Si (Fd-3m, diamond, density-of-states, per valley, 298 K) | experimental | electron mass 0.32 m_e
ZnO (bare mass, above LO phonon frequency) | experimental | electron mass 0.24 m_e
ZnTe (polaron mass, 1.5 K) | experimental | electron mass 0.124 m_e
CuInTe2 (density-of-states, from fit to transport data) | experimental | electron mass 0.16 m_e